Laboratory data

formula	unit cell (measured)
K2Cr2O7 (II, monoclinic, 573 K)	a = 7.55 Å, b = 7.52 Å, c = 13.45 Å
ErNiSn2 (LuNiSn2 type)	a = 15.986 Å, b = 4.399 Å, c = 14.47 Å
K2Zn(H2O)6(SO4)2	a = 9.029 Å, b = 12.204 Å, c = 6.147 Å
SrK2P2O7	a = 9.168 Å, b = 5.712 Å, c = 14.72 Å